PuPt3 has a bandgap of 0 eV. It is a metal.

Pt3Th7 is a metal ($E_g$ = 0 eV).